Experiments find that Si (amorphous, ion-implanted amorphous layer, during solid-phase epitaxial regrowth, for B, 873 K) has a diffusion coefficient of 2.6e-16 cm²/s.

Experiments find that Fe (Im-3m, α (bcc), for N, 1073 K) has a diffusion coefficient of 7.3e-07 cm²/s.

Experiments find that Fe3O4 (for Fe, 1273 K) has a diffusion coefficient of 2e-09 cm²/s.

Experiment gives Sn (β, for Cu, along a, 398 K) a diffusion coefficient of 1.1e-07 cm²/s.

Experiment gives CdTe (intrinsic diffusion, close to melting point, for Te) a diffusion coefficient of 1e-09 cm²/s.

Experiment gives ZnSe (for S, 1333 K) a diffusion coefficient of 8e-12 cm²/s.

Experiment gives Fe (initial concentration 22 at% Ni, for Ni, 1473 K) a diffusion coefficient of 9.3e-11 cm²/s.

Experiments find that Ag0.989Zn0.011 (for Ag, 1020 K) has a diffusion coefficient of 1.63e-10 cm²/s.

Experiments find that Fe (ferrite, ferromagnetic state, for Mn, 923 K) has a diffusion coefficient of 3.32e-14 cm²/s.

Experiment gives Cu0.756Sb0.244 (polycrystal, χ, for Sb, 663 K) a diffusion coefficient of 3.1e-10 cm²/s.

Experiment gives CoO (chemical diffusion coefficient, Li-doped x=5.13e-3, in air, for Co, 1273 K) a diffusion coefficient of 3.7e-07 cm²/s.

Experiments find that WSi2 (for P, 1073 K) has a diffusion coefficient of 3.3e-12 cm²/s.